Measured properties

K2.5Mg2.1Ca1.4Na0.3Al9.9Si26.5O72(H2O)28.03 (at 589 nm, mazzite, in the basal plane) | lab-measured | refractive index 1.5062
Ca3Fe4(OH)6(H2O)3(AsO4)4 (C2/c, at 589 nm, arseniosiderite, greatest principal value) | lab-measured | refractive index 1.898
Fe2(SO4)3 (at 589 nm, h, middle principal value) | lab-measured | refractive index 1.756
Bi12SiO20 (at 650 nm) | lab-measured | refractive index 2.55
K2Pt(SCN)6 (middle principal value) | lab-measured | refractive index 1.89
BaB2O4 (R3c, at 404.7 nm, β, in the basal plane) | lab-measured | refractive index 1.695
MgRb2(SO4)2(H2O)6 (at 589 nm, greatest principal value, 298 K) | lab-measured | refractive index 1.4779
InN (900-1200 nm range) | lab-measured | refractive index 2.9
TiSi2 (at 193.7 nm, C54, along a) | lab-measured | refractive index 0.768
KNbO3 (at 633 nm) | lab-measured | refractive index 2.33
ZnTe (film, at 550 nm) | lab-measured | refractive index 2.8
MnF2 (IV (orthorhombic high-pressure form), least principal value) | lab-measured | refractive index 1.484